Na2Fe(CN)5(NH3)(H2O) (relative to sodium nitroprusside, for Fe, 298 K) by measurement -> isomer shift 0.12 mm/s